In the laboratory, Fe (Im-3m, α (bcc), for Mo) shows a diffusion prefactor D0 of 150 cm²/s.

In the laboratory, Se (amorphous, for Fe) shows a diffusion prefactor D0 of 1.1e-05 cm²/s.

According to lab measurements, Zr0.9726Sn0.0274 (for Zr, 1013 to 1100 K) has a diffusion prefactor D0 of 10 cm²/s.

In the laboratory, Cd (P63/mmc, hcp, self-diffusion, for Cd, in the basal plane) shows a diffusion prefactor D0 of 0.18 cm²/s.

According to lab measurements, Ni (Fm-3m, fcc, for T) has a diffusion prefactor D0 of 0.0043 cm²/s.

In the laboratory, CaF2 (for Ca, 1073 to 1523 K) shows a diffusion prefactor D0 of 130 cm²/s.

In the laboratory, Al2O3 (high-temperature regime, crushed crystal, recalculated with BET surface area, for O) shows a diffusion prefactor D0 of 56 cm²/s.

According to lab measurements, CuI (powder, α and β, for I, 643 to 773 K) has a diffusion prefactor D0 of 7.5 cm²/s.

In the laboratory, Ti (polycrystal, β, low-energy term of two-exponential fit, for Co, 1183 to 1923 K) shows a diffusion prefactor D0 of 0.013 cm²/s.

In the laboratory, CoSi2 (polycrystal, for P, 873 to 1073 K) shows a diffusion prefactor D0 of 0.02 cm²/s.

According to lab measurements, Cd (for Pb, in the basal plane, 514 to 571 K) has a diffusion prefactor D0 of 0.071 cm²/s.

According to lab measurements, Ni (polycrystal, for Ni, 1040 to 1404 K) has a diffusion prefactor D0 of 1.9 cm²/s.

According to lab measurements, Fe0.9754C0.0246 (polycrystal, for Fe, 1273 to 1573 K) has a diffusion prefactor D0 of 0.015 cm²/s.

According to lab measurements, Si (amorphous, film, hydrogenated a-Si:H, about 14 at.% H, for H) has a diffusion prefactor D0 of 0.011 cm²/s.

In the laboratory, Fe (γ, 6.0 at% C, for C, 1023 to 1573 K) shows a diffusion prefactor D0 of 0.07 cm²/s.

According to lab measurements, Nb2O5 (film, γ, from oxidation, for O, 813 to 1113 K) has a diffusion prefactor D0 of 1 cm²/s.